Experiments find that CaWO4 (scheelite, 298 K) has a formation enthalpy of -1624.2 kJ/mol. Experiments find that Na2SO4 (298 K) has a formation enthalpy of -1390 kJ/mol. Experiments find that In2S3 (cubic, 298 K) has a formation enthalpy of -355.6 kJ/mol. Experiment gives Mg(OH)2 (amorphous, 298 K) a formation enthalpy of -920.5 kJ/mol. Experiment gives Ag2S (acanthite, 298.15 K) a formation enthalpy of -32.346 kJ/mol. Experiment gives Sn (Fd-3m, gray, 298 K) a formation enthalpy of -2.09 kJ/mol. Experiment gives SiO2 (α-quartz, assessed for consistency with phase equilibria, 298 K) a formation enthalpy of -910.7 kJ/mol. Experiments find that ZrN (cubic, 298 K) has a formation enthalpy of -368.2 kJ/mol. Experiments find that InP (sphalerite) has a formation enthalpy of -92.1 kJ/mol. Experiments find that H6TeO6 (monoclinic) has a formation enthalpy of -1287 kJ/mol. Experiments find that CrN (carlsbergite, 298.15 K) has a formation enthalpy of -118 kJ/mol. Experiments find that Nd2Zr2O7 (298 K) has a formation enthalpy of -4122 kJ/mol. Experiments find that Pr2O3 has a formation enthalpy of -1810 kJ/mol. Experiment gives AuI (298 K) a formation enthalpy of 0.8 kJ/mol. Experiments find that NiCl2 (hexagonal, 298 K) has a formation enthalpy of -304.8 kJ/mol. Experiment gives NbO (298 K) a formation enthalpy of -406 kJ/mol. Experiments find that Na2Ti3O7 (P21/m, monoclinic, 298.15 K) has a formation enthalpy of -3479.8 kJ/mol. Experiment gives MnWO4 (298 K) a formation enthalpy of -1305 kJ/mol. Experiment gives Ag2S (α, 298 K) a formation enthalpy of -32 kJ/mol. Experiment gives Ag2S (298 K) a formation enthalpy of -32.59 kJ/mol. Experiment gives B4Si (298 K) a formation enthalpy of -86.56 kJ/mol. Experiments find that (NH4)2S2O8 (monoclinic, 298 K) has a formation enthalpy of -1648 kJ/mol. Experiments find that CaF2 (fluorite, 298.15 K) has a formation enthalpy of -1229.3 kJ/mol. Experiments find that KClO4 (orthorhombic) has a formation enthalpy of -433 kJ/mol. Experiments find that Pb2SiO4 (amorphous) has a formation enthalpy of -1294 kJ/mol. Experiment gives Na2W2O7 a formation enthalpy of -2401 kJ/mol. Experiments find that Ag8GeTe6 (γ, 298 K) has a formation enthalpy of -221 kJ/mol. Experiments find that Ni(NH3)6I2 (cubic, 298 K) has a formation enthalpy of -789 kJ/mol. Experiments find that Sn (Fd-3m, gray, relative to white tin, 298 K) has a formation enthalpy of -2.1 kJ/mol. Experiment gives SrH2 (slightly distorted hcp, 298 K) a formation enthalpy of -177.5 kJ/mol. Experiments find that NaCa2Mg4Al(Al2Si6O22)(OH)2 (pargasite, 298.15 K) has a formation enthalpy of -12623 kJ/mol.